Task: give the experimental result for Zn.
Answer: work function 4.2 eV

Task: give the experimental result for CrSi2.
Answer: work function 3.7 eV

Task: give the experimental result for Ti.
Answer: work function 4.35 eV

Task: give the experimental result for Pt (in vacuum).
Answer: work function 5.3 eV

Q: What work function has been measured for Ti (film, disordered film deposited at 77 K, unannealed)?
A: 3.52 eV.

Q: What work function has been measured for Nb (clean surface in vacuum)?
A: 3.99 eV.

Task: give the experimental result for Ti2O3 ((10-12) face, UHV cleaved).
Answer: work function 3.9 eV

Q: What work function has been measured for Zr (compact iodide-process wire after prolonged annealing)?
A: 4.13 eV.

Q: What work function has been measured for CaB6 (film, from Richardson plot, thick coating)?
A: 2.9 eV.

Q: What work function has been measured for Cu ((112) face)?
A: 4.53 eV.

Task: give the experimental result for CoSi2 (polycrystal).
Answer: work function 4.55 eV

Q: What work function has been measured for W (Im-3m, bcc, apparent work function)?
A: 4.55 eV.

Q: What work function has been measured for SiC (P63mc, (0001) face, 6H, 300 K)?
A: 4.52 eV.

Q: What work function has been measured for Au (Fm-3m, polycrystal, fcc)?
A: 5.1 eV.

Task: give the experimental result for Yb.
Answer: work function 2.6 eV

Q: What work function has been measured for LaB6 (ceramic, high purity, stoichiometric, nonporous sintered, thermionic)?
A: 2.76 eV.